compound, source, magnetic order
FeV2O4 (spinel), experimental, ferrimagnetic
"Mn (γ (f.c. tetragonal, c/a < 1))", experimental, antiferromagnetic
Fe0.05Mn0.95 (cubic), experimental, antiferromagnetic
CoCO3, experimental, antiferromagnetic
"HoIr2 (Fd-3m, MgCu2 type)", experimental, ferromagnetic
MnBi2Te4 (antiferromagnetic coupling between layers), experimental, antiferromagnetic
TlFeS2 (monoclinic), experimental, antiferromagnetic
K2MnF4 (4.2 K), experimental, antiferromagnetic
"La2CuO4 (orthorhombic, K2NiF4 type)", experimental, antiferromagnetic
MnCl2(H2O)4 (monoclinic), experimental, antiferromagnetic
Ho2O2SO4 (powder), experimental, antiferromagnetic
BiFeO3 (weak ferromagnetism), experimental, antiferromagnetic
MnHg, experimental, antiferromagnetic
NH4MnF4, experimental, antiferromagnetic
FeO(OH) (delta), experimental, ferrimagnetic
"Cr2.04Se3 (P-31c, trigonal)", experimental, antiferromagnetic
"Ni2MnGa (magnetic shape memory material, martensitic state)", experimental, ferromagnetic
"Mn27Si47 (incommensurate spiral, itinerant, possible second-phase effects)", experimental, antiferromagnetic
Cr (bulk form), experimental, antiferromagnetic
"Mn1.8Al0.2O3 (Ia-3, β-Mn2O3 type, cubic)", experimental, antiferromagnetic
"Cr0.22(Bi0.2Sb0.8)1.78Te3 (film, 5 quintuple layers thick, on sapphire (0001), 1.5 K)", experimental, ferromagnetic
Sc2MnIr5B2, experimental, ferromagnetic
"CeOs4Sb12 (skutterudite, SDW-like, q = (1,0,0), zero field)", experimental, antiferromagnetic
"SmIr2 (Fd-3m, MgCu2 type)", experimental, ferromagnetic
Cs2FeF5, experimental, antiferromagnetic
ErCrO3 (canted), experimental, antiferromagnetic
"GdMnO3 (Pnma, orthorhombic perovskite, canted A-type below 22 K, Mn spins)", experimental, antiferromagnetic
Co2HfGa, experimental, ferromagnetic
Nd2BaNiO5, experimental, antiferromagnetic
"Cr (Im-3m, bcc, incommensurate sinusoidal spin-density wave)", experimental, antiferromagnetic
MnCO3 (with weak ferromagnetism from canting), experimental, antiferromagnetic
La0.83Sr0.13MnO2.98 (rhombohedral perovskite), experimental, ferromagnetic